{"formula": "CaFeO3 (perovskite, for Fe)", "source": "experimental", "effective paramagnetic moment [μB]": 5.6}
{"formula": "Ni0.6286Cu0.3415Si0.0298 (fcc, modified Curie-Weiss fit with Pauli term, for Ni)", "source": "experimental", "effective paramagnetic moment [μB]": 1.094}
{"formula": "CeFe2Al9.7Si0.3 (Cmcm, polycrystal, YbFe2Al10 type, modified Curie-Weiss fit above 100 K; small CeAl0.9Si1.1 impurity, for Ce)", "source": "experimental", "effective paramagnetic moment [μB]": 2.13}
{"formula": "Fe0.15Co0.85As3 (Im-3, skutterudite, after subtracting CoAs3 core diamagnetism, for Fe)", "source": "experimental", "effective paramagnetic moment [μB]": 1.88}
{"formula": "Gd5Si4 (orthorhombic, for Gd)", "source": "experimental", "effective paramagnetic moment [μB]": 8.1}
{"formula": "Cu0.9927Mn0.0073 (annealed, quenched-melt ingot, for Mn)", "source": "experimental", "effective paramagnetic moment [μB]": 5.04}
{"formula": "LaSrAlO4 (K2NiF4 type, dilute Ni(III) substituting Al, extrapolated to infinite dilution, low spin, temperature independent, for Ni)", "source": "experimental", "effective paramagnetic moment [μB]": 1.78}
{"formula": "EuPd2 (Fd-3m, C15, for Eu)", "source": "experimental", "effective paramagnetic moment [μB]": 7.8}